Values from experiment

Rh (ccp, enthalpy of atomisation at 298 K, 298 K) | experimental | cohesive energy 557 kJ/mol
Cd (standard atomisation enthalpy) | experimental | cohesive energy 113 kJ/mol
Be (enthalpy of atomization) | experimental | cohesive energy 321 kJ/mol
Te (atomization enthalpy at 298 K, not 0 K, 298 K) | experimental | cohesive energy 196.6 kJ/mol
Co (heat of atomization at 298 K, 298 K) | experimental | cohesive energy 440 kJ/mol
Mg (standard enthalpy of atomisation) | experimental | cohesive energy 149 kJ/mol
Pd (atomisation enthalpy at 298 K, from standard state, 298 K) | experimental | cohesive energy 380.7 kJ/mol
La (enthalpy of atomisation) | experimental | cohesive energy 423 kJ/mol
Al (heat of atomization) | experimental | cohesive energy 326 kJ/mol
Re (hexagonal, standard enthalpy of atomization at 298 K, 298 K) | experimental | cohesive energy 775.7 kJ/mol
Y (sublimation enthalpy at 25 C, 298 K) | experimental | cohesive energy 424.7 kJ/mol
Os (enthalpy of atomization at 298 K, 298 K) | experimental | cohesive energy 782 kJ/mol
Co (bulk heat of sublimation) | experimental | cohesive energy 426.7 kJ/mol
C (Fd-3m, diamond, standard enthalpy of atomisation at 298 K, 298 K) | experimental | cohesive energy 714.79 kJ/mol
In (enthalpy of atomisation at 298 K, 298 K) | experimental | cohesive energy 238.1 kJ/mol
Na (Im-3m, bcc, heat of atomization at 298 K, 298 K) | experimental | cohesive energy 109 kJ/mol
Pr (standard enthalpy of atomisation from the element's standard state, not 0 K energy) | experimental | cohesive energy 356 kJ/mol
U (enthalpy of atomisation at 298.15 K, 298 K) | experimental | cohesive energy 536 kJ/mol
Sr (enthalpy of atomization at 25 °C, 298 K) | experimental | cohesive energy 163 kJ/mol
Sr (heat of atomization at 25 C, 298 K) | experimental | cohesive energy 163 kJ/mol
Mo (Im-3m, bcc, enthalpy of atomisation) | experimental | cohesive energy 658.5 kJ/mol
P (sublimation enthalpy to monatomic gas at 298 K, 298 K) | experimental | cohesive energy 314.6 kJ/mol
Na (Im-3m, bcc, standard enthalpy of atomization, 298 K) | experimental | cohesive energy 108 kJ/mol
Cs (standard enthalpy of vaporization to monatomic gas at 298 K, 298 K) | experimental | cohesive energy 77 kJ/mol